Measured properties

As measured, La3Ga5SiO14 (langasite) is found to have a piezoelectric coefficient e11 of -0.41 C/m².